Cd (P63/mmc, hcp, 293 K) by measurement -> density 8.69 g/cm³
Cu6Sn5 (P63/mmc, NiAs type) by measurement -> density 8.28 g/cm³
Mg5(CO3)4(OH)2(H2O)5 (giorgiosite) by measurement -> density 2.15 g/cm³
LiH (7Li isotope, 513 K) by measurement -> density 0.7591 g/cm³
Na3AlP2 (orthorhombic) by measurement -> density 1.94 g/cm³
Te (amorphous, 293 K) by measurement -> density 6.015 g/cm³
NaIO4 (I41/a, scheelite type) by measurement -> density 4.12 g/cm³
Cr7C3 by measurement -> density 6.97 g/cm³
Cd3As2 (288 K) by measurement -> density 6.211 g/cm³
Ca4MgB12As2O28(H2O)18 (P21/c, teruggite, X-ray density from cell) by measurement -> density 2.139 g/cm³
Ca2Mn2Si4O11(OH)4(H2O)2 (ruizite, calculated from X-ray cell) by measurement -> density 2.89 g/cm³
Ta (293 K) by measurement -> density 16.624 g/cm³
C (graphite, specific gravity of mineral) by measurement -> density 2.3 g/cm³
Gd2Al by measurement -> density 7.116 g/cm³
SeBr4 (P31c, trigonal) by measurement -> density 3.97 g/cm³
GaAs (zincblende) by measurement -> density 5.317 g/cm³
Sc5Si3 by measurement -> density 3.299 g/cm³
ZrW2O8 (Pa-3, cubic, disordered, 693 K) by measurement -> density 5.1268 g/cm³
CsH2PO4 (P21/m, monoclinic) by measurement -> density 3.2 g/cm³
CoK3(NO2)6(H2O)1.5 by measurement -> density 2.6 g/cm³
CsMnCl3 (CsMnCl3 I (rhombohedral, 9-layer)) by measurement -> density 3.49 g/cm³
SiO2 (amorphous, film, wet thermal oxide) by measurement -> density 2.18 g/cm³
Cs (Im-3m, bcc, 291 K) by measurement -> density 1.892 g/cm³
Te (amorphous, given as specific gravity) by measurement -> density 6.015 g/cm³